Reported measurements

## NH4Ir(SO4)2(H2O)12
Lab-measured results
melting point: 106 °C

## MnO (Fm-3m, rock-salt)
Lab-measured results
melting point: 1842 °C

## CrNH4(SO4)2(H2O)12
Lab-measured results
melting point: 94 °C

## K0.5Na0.5Br (solid solution at melting minimum)
Lab-measured results
melting point: 644 °C

## Tl2GeTe2 (incongruent)
Lab-measured results
melting point: 417 °C

## Ta2B (incongruent)
Lab-measured results
melting point: 2380 °C

## CaAl12O19 (approximate)
Lab-measured results
melting point: 1850 °C

## AgI
Lab-measured results
melting point: 555.5 °C

## GaSb
Lab-measured results
melting point: 725 °C

## Ca3Nb2O8 (incongruent)
Lab-measured results
melting point: 1560 °C

## Y2O2S
Lab-measured results
melting point: 2120 °C

## Cu2GeS3
Lab-measured results
melting point: 955 °C